Reported measurements

Na4C60 (I4/mmm, body-centered tetragonal, 550 K) by measurement -> unit cell a = 11.73 Å, c = 10.44 Å
LiCdP (F-43m, MgAgAs type) by measurement -> unit cell a = 6.09 Å
CsBa2SnS4Cl (α, monoclinic) by measurement -> unit cell c = 12.53 Å
Ti0.9881Ru0.0119 (P63/mmc, α' martensite (hcp), metastable, quenched) by measurement -> unit cell a = 2.94 Å, c = 4.69 Å
HgPb2 (body-centred tetragonal) by measurement -> unit cell a = 3.52 Å, c = 4.53 Å
LaFe0.95Zr0.05O3 (powder, orthorhombic perovskite, 298 K) by measurement -> unit cell a = 5.59 Å, b = 7.86 Å, c = 5.57 Å
Tl0.2Mg0.1Ti0.9O2 (I4/m, hollandite type) by measurement -> unit cell a = 10.18 Å, c = 2.98 Å
Ni52Mn25Ga23 (polycrystal, 14M martensite, 298 K) by measurement -> unit cell a = 4.26 Å, b = 5.5 Å, c = 29.5 Å
KFe3(SO4)2(OH)6 (jarosite, typical value) by measurement -> unit cell c = 17.24 Å
BaPtAs (P213, SrSi2-type derivative) by measurement -> unit cell a = 6.72 Å
Nd3Co6Ni7B2 (P6/mmm, 298 K) by measurement -> unit cell a = 5.05 Å, c = 10.91 Å
Li14Zn0.5(Ge0.75P0.25O4)4 (powder, γII-Li3PO4 type) by measurement -> unit cell a = 10.79 Å, b = 6.21 Å, c = 5.12 Å
AcF3 (hexagonal, LaF3 type) by measurement -> unit cell a = 4.27 Å, c = 7.53 Å
Au0.525Cd0.475 (orthorhombic B19 (AuCd type), metastable martensite, about 47.5 at.% Cd) by measurement -> unit cell a = 3.15 Å, b = 4.76 Å, c = 4.86 Å
NdNi9In2 (YNi9In2 type) by measurement -> unit cell a = 8.26 Å, c = 4.85 Å
FeNb3Se6 (P63/mmc, powder, Co1/4NbSe2 type) by measurement -> unit cell c = 12.67 Å